Values from experiment

composition	thermal conductivity (measured) [W/(m K)]
MgAl2O4 (ceramic, spinel, corrected to zero porosity, 473 K)	12.9
CdSiP2	13.6
Fe (ferrite)	80
BeO (ceramic, 773 K)	70
Y3Al5O12 (Yb-doped laser crystal)	11
Zr (1273 K)	26
NaCl (273 K)	6.99
Ga2O3 (β, along [001], 300 K)	21
Al (99%, cold-drawn wire, 300 K)	220
Yb2Zr2O7 (ceramic, fluorite, corrected to full density, 473 K)	1.76
Pb0.97In0.03Te (film, lattice part, n-type, polycrystalline film, 300 K)	1.3
Ag (from heat flux at 100 K/cm gradient)	427